Measured properties

compound & method & diffusion prefactor D0 [cm²/s] \\
\hline
U (β, for H, 933 to 1023 K) & experiment & 0.00033 \\
Cu0.902Pt0.098 (for Pt, 1179 to 1331 K) & experiment & 0.093 \\
CdTe (for Cd, 923 to 1173 K) & experiment & 330 \\
Pt (fcc, 13.9 at% Cu, for Cu, 1314 to 1674 K) & experiment & 0.0478 \\
Cd (P63/mmc, hcp, for Cd, along c, 383 to 588 K) & experiment & 0.05 \\
InAs (for Zn) & experiment & 0.0031 \\
Co2SiO4 (Pnma, olivine, at unit SiO2 activity, for O) & experiment & 85 \\
CdS (fast component, for Zn, 993 to 1273 K) & experiment & 1.22e-08 \\
NaAlSi3O8 (albite, for K, 773 to 1073 K) & experiment & 1.1e-05 \\
W (α, chemical diffusion, 3 at.% Ir; non-linear Arrhenius plot, from highest temperatures, for Ir, 1573 to 2383 K) & experiment & 39000 \\
SiO2 (tritium, for H, 473 to 1073 K) & experiment & 10 \\
Au (Fm-3m, fcc, second term of two-exponential fit, for Au, 603 to 1333 K) & experiment & 0.83 \\
Zr0.84Al0.16 (interdiffusion, for Al, 1433 to 1573 K) & experiment & 0.08 \\
Ni (for O, 1123 to 1673 K) & experiment & 0.049 \\
KCl (for I, 803 to 973 K) & experiment & 500 \\
Si (interstitial diffusion, doped with 5e20 cm-3 B, for Cu, 673 to 973 K) & experiment & 0.005 \\
AgCl (pure, for Ag, 433 to 623 K) & experiment & 1.46 \\
Si (Fd-3m, diamond cubic, vacancy contribution, with 3.6 eV, for Si) & experiment & 0.0023 \\
Cu (for Cu) & experiment & 0.31 \\
TmPO4 (I41/amd, zircon structure, 3He, synthetic, for He) & experiment & 8100 \\
Fe (polycrystal, α, for Fe, 1133 to 1173 K) & experiment & 2 \\
W (for N) & experiment & 5.4 \\
Ti (Im-3m, β (bcc), high-temperature range of non-Arrhenius data, single-process fit, for Mn, 1673 to 1923 K) & experiment & 0.059 \\
Si (for Li) & experiment & 0.0094 \\